Cs₃BAs₂ has a 1.8 eV band gap. Tl₃AsS₄ exhibits a band gap of 1.8 eV. AgAsS₂ (Eg = 2.08 eV) is a semiconductor. How wide is the band gap in iron diarsenide? It's 0.2 eV. Uranium arsenide (UAs) is a metal (Eg = 0 eV). The band gap in cadmium diarsenide (CdAs₂) amounts to around 1.0 eV.